As measured, SbCl3 (orthorhombic, for Sb-Cl) is found to have a bond length of 2.4 Å. NiAs2 (r, pararammelsbergite type, average of six bonds, for Ni-As, 298 K) was studied experimentally, and its bond length equals 2.4 Å. As measured, K2UO4 (uranyl bond, for U-O) is found to have a bond length of 1.9 Å. As measured, Lu2SiO5 (C2/c, Ce-doped, mean of seven-coordinate Lu1 site, for Lu-O, 298 K) is found to have a bond length of 2.3 Å. As measured, NbS2Cl2 (short metal-metal pair distance in paired chain, for Nb-Nb) is found to have a bond length of 2.9 Å. InSb (ZnS type, for In-Sb) was studied experimentally, and its bond length equals 2.8 Å. PuFe2 (Fd-3m, Cu2Mg type, for Pu-Pu) was studied experimentally, and its bond length equals 3.1 Å. BaNiO2 (Cmcm, for Ni-O) was studied experimentally, and its bond length equals 2 Å. ErBa2Cu3O6.99 (Pmmm, orthorhombic, Cu(1)-O(5), O site mostly vacant, for Cu-O) was studied experimentally, and its bond length equals 1.9 Å. As measured, KIr(NO)Cl5(H2O) (equatorial Cl, average, for Ir-Cl) is found to have a bond length of 2.3 Å. C (graphite, crystalline, for C-C) was studied experimentally, and its bond length equals 1.4 Å. As measured, Sb (R-3m, rhombohedral A7, for Sb-Sb, 293 K) is found to have a bond length of 2.9 Å. As measured, Sm2(SO4)3(H2O)8 (to O(10), one of eight Sm-O, for Sm-O) is found to have a bond length of 2.5 Å. As measured, SrMnF5(H2O) (equatorial F, medium bond, for Mn-F) is found to have a bond length of 1.9 Å. KSH (R-3m, α, KSH type (B22), for K-S) was studied experimentally, and its bond length equals 3.3 Å. As measured, AuBr (zigzag chain structure, for Au-Br) is found to have a bond length of 2.4 Å. Ho (P63/mmc, α, hcp (Mg type), mean over the 12 near neighbours, for Ho-Ho, 298 K) was studied experimentally, and its bond length equals 3.5 Å. As measured, PdSb (NiAs type, for Pd-Sb) is found to have a bond length of 2.7 Å. BeO (P63mc, wurtzite (bromellite), for Be-O) was studied experimentally, and its bond length equals 1.6 Å. ZrB12 (Fm-3m, powder, UB12 type, for B-B) was studied experimentally, and its bond length equals 1.7 Å. MnO (six-coordinate structure, for Mn-O) was studied experimentally, and its bond length equals 2.2 Å. As measured, Sm (to 6 neighbours in same close-packed layer, for Sm-Sm, 298 K) is found to have a bond length of 3.6 Å. ErBr3 (for Er-Br) was studied experimentally, and its bond length equals 2.8 Å. As measured, Ba2PbO4 (tetragonal, shorter of two Ba-O distances, for Ba-O) is found to have a bond length of 2.7 Å. Cs2Pt(CN)4(FHF)0.38 (body-centered tetragonal, for Pt-Pt, along c) was studied experimentally, and its bond length equals 2.8 Å. As measured, Ti2O3 (R-3c, Al2O3 type (corundum), mean distance, six-coordinate metal, for Ti-O) is found to have a bond length of 2 Å. As measured, Cs2Ba(O3)4(NH3)2 (one of two inequivalent O-O bonds, for O-O) is found to have a bond length of 1.4 Å. As measured, NiAs (P63/mmc, NiAs type, for Ni-Ni, along c) is found to have a bond length of 2.5 Å. S2N2(SbCl5)2 (I-42d, for Sb-Cl) was studied experimentally, and its bond length equals 2.3 Å. Ba2YCu3O6.06 (P4/mmm, tetragonal, Ba-O(1), for Ba-O, 298 K) was studied experimentally, and its bond length equals 2.8 Å. As measured, NdPt4Ge12 (Im-3, filled skutterudite, for Nd-Ge) is found to have a bond length of 3.3 Å. Zn(NH3)4Mo(O2)4 (within peroxo ligand, for O-O) was studied experimentally, and its bond length equals 1.6 Å.